Experiment gives Zn (polycrystal, commercial purity, cold rolled, 293 K) a Young's modulus of 105 GPa.
Experiment gives SiC (amorphous, film, low-modulus coating) a Young's modulus of 116 GPa.
Experiment gives Te0.14Se0.86 (amorphous) a Young's modulus of 10.96 GPa.
Experiment gives C (graphite, filament, along its axis) a Young's modulus of 750 GPa.